Researchers measured PbFe0.5Ta0.5O3 (strongly sample dependent) and found that its Néel temperature is 133 K.